Reported measurements

Researchers measured Tl (in the basal plane, 20 K) and found that its linear thermal expansion coefficient is 5.7 10⁻⁶/K.